Experimental results

Researchers measured SnF2 (α, at liquid nitrogen temperature, for Sn) and found that its quadrupole splitting is 1.62 mm/s.
Researchers measured CaTi0.98Fe0.02O2.99 (octahedral site, for Fe, 295 K) and found that its quadrupole splitting is 0.64 mm/s.
Researchers measured FeNb0.5W0.5O4 (Fe3+ doublet, for Fe, 77 K) and found that its quadrupole splitting is 0.53 mm/s.
Researchers measured Ho1.162Fe4B4 (for Fe, 300 K) and found that its quadrupole splitting is 0.544 mm/s.
When Mg3Si4O10(OH)2 (talc, Fe impurity in natural mineral, for Fe, 300 K) is measured, the quadrupole splitting is 2.66 mm/s.
When Sn (beta, for Sn, 4.2 K) is measured, the quadrupole splitting is 0.16 mm/s.
Researchers measured Zn0.84Mg0.16Fe(SO4)2(OH)(H2O)7 (P21/c, zincobotryogen, Fe3+, inner doublet, 36.3% of area, for Fe) and found that its quadrupole splitting is 1.131 mm/s.
When Fe0.887Al0.113OOH (Pnma, powder, goethite, average of distribution, paramagnetic state; sample has ca. 2% hematite, for Fe, 400 K) is measured, the quadrupole splitting is 0.521 mm/s.